Measured properties

In the laboratory, Nb3P (tP32 (Ti3P type)) shows a superconducting temperature of 1.8 K.
According to lab measurements, SmFe0.9Co0.1AsO (P4/nmm, ZrCuSiAs type) has a superconducting temperature of 17 K.